Experimental results

According to lab measurements, PbTe (polycrystal, cold-pressed pellet of melt-grown material) has a zone-centre LO phonon of 101.4 cm⁻¹.
In the laboratory, CdS (P63mc, wurtzite, A1, 25 K) shows a zone-centre LO phonon of 305 cm⁻¹.
In the laboratory, HgSe (F-43m, zinc blende, 298 K) shows a zone-centre LO phonon of 174 cm⁻¹.
According to lab measurements, C (diamond) has a zone-centre LO phonon of 1332 cm⁻¹.
According to lab measurements, CdSe (P63mc, wurtzite, E1 (E perpendicular to c)) has a zone-centre LO phonon of 210 cm⁻¹.
According to lab measurements, BaF2 has a zone-centre LO phonon of 328 cm⁻¹.
In the laboratory, CdSe0.15Te0.85 (F-43m, zincblende, CdTe-like mode, 300 K) shows a zone-centre LO phonon of 163 cm⁻¹.
According to lab measurements, CsF (Fm-3m, rock salt) has a zone-centre LO phonon of 245 cm⁻¹.
In the laboratory, CdF2 (Fm-3m, fluorite, 80 K) shows a zone-centre LO phonon of 403 cm⁻¹.
In the laboratory, ZnO (hexagonal, E1, in the basal plane) shows a zone-centre LO phonon of 591 cm⁻¹.
In the laboratory, ZnO (298 K) shows a zone-centre LO phonon of 587 cm⁻¹.
In the laboratory, BaF2 shows a zone-centre LO phonon of 344 cm⁻¹.